Measured properties

composition	magnetic order (measured)
YbCrO3	antiferromagnetic
Eu0.9Sr0.1S0.5Se0.5	ferromagnetic
Li0.05Mn0.95Se (NaCl type, second kind, as in MnO)	antiferromagnetic
Lu2Fe17 (P63/mmc, Th2Ni17 type)	ferromagnetic
Mn1.85Co0.15Sb (below first-order ferrimagnetic to antiferromagnetic transition near 117 K)	antiferromagnetic
CoCl2 (R-3m, CdCl2 type, ferromagnetic layers coupled antiferromagnetically, low field)	antiferromagnetic
YBa2Cu3O6.38	antiferromagnetic
HoMo6S8 (Chevrel phase)	ferromagnetic
TbAsO4 (zircon type (orthorhombic below Jahn-Teller transition))	antiferromagnetic
MnRhAs (below 156.9 K, propagation vector [0 0 1/4])	antiferromagnetic
CeMn2Si2 (Mn moments)	antiferromagnetic
Dy (below 85 K)	ferromagnetic
PrTiO3 (orthorhombic)	antiferromagnetic
Fe2(SO4)3 (monoclinic, L-type)	ferrimagnetic
Ca2CrMoO6 (B-site ordered perovskite)	ferrimagnetic
Na2NiFeF7 (weberite)	ferrimagnetic